Some typical values of the band gap are 0.07 eV for zirconium pentatelluride (ZrTe5) and 1.4 eV for CuTeBr.